Experiments find that CsF (polycrystal, for Cs, 753 to 913 K) has a diffusion prefactor D0 of 3.1 cm²/s.

Experiment gives Cr (for N) a diffusion prefactor D0 of 0.016 cm²/s.

Experiments find that Si (interstitial solute, for Li) has a diffusion prefactor D0 of 0.0023 cm²/s.

Experiments find that Nb (Im-3m, bcc, for Nb) has a diffusion prefactor D0 of 1.3 cm²/s.

Experiments find that Au (for Pt, 800 to 1050 K) has a diffusion prefactor D0 of 7.6 cm²/s.

Experiment gives Pd0.75Cu0.25 (for T) a diffusion prefactor D0 of 0.003 cm²/s.

Experiment gives Si (concentration dependence neglected, for As, 1373 to 1623 K) a diffusion prefactor D0 of 68.6 cm²/s.

Experiments find that Cu (for Ni) has a diffusion prefactor D0 of 1.93 cm²/s.

Experiment gives Ag (Fm-3m, fcc, self-diffusion, for Ag) a diffusion prefactor D0 of 0.041 cm²/s.

Experiments find that CdTe (saturated Te vapour, for Mn, 773 to 1073 K) has a diffusion prefactor D0 of 22.5 cm²/s.

Experiment gives GaAs (for Se) a diffusion prefactor D0 of 2800 cm²/s.

Experiment gives Cu (infinite dilution, for Co) a diffusion prefactor D0 of 1.93 cm²/s.